[lab-measured] Ge10As40Se50 (amorphous, at 3000 nm): refractive index = 2.6263
[lab-measured] BaAl2O4(H2O)6 (at 589 nm, slight excess of Ba, least principal value): refractive index = 1.535